- Y2O3 (Cr-doped): melting point (lab-measured) 2400 °C
- Mn (approximate, electrolytic 99.9%): melting point (lab-measured) 1240 °C
- NbF5 (monoclinic): melting point (lab-measured) 80 °C
- Eu2AlO3N (tetragonal, incongruent): melting point (lab-measured) 1400 °C